Reported measurements

Be2C (25 g load) was studied experimentally, and its Knoop hardness equals 2740 kgf/mm².
ZnO (P63mc, wurtzite) was studied experimentally, and its Knoop hardness equals 407.9 kgf/mm².
As measured, Si ((110) face, 100 g load, average over indenter directions) is found to have a Knoop hardness of 964 kgf/mm².
As measured, RbBr (Fm-3m, (100) face, NaCl structure, along [110]) is found to have a Knoop hardness of 7.2 kgf/mm².
Al23O27N5 was studied experimentally, and its Knoop hardness equals 1900 kgf/mm².
ZnTe was studied experimentally, and its Knoop hardness equals 92 kgf/mm².
Be2SiO4 was studied experimentally, and its Knoop hardness equals 1100 kgf/mm².
SiC (HK 50) was studied experimentally, and its Knoop hardness equals 2580 kgf/mm².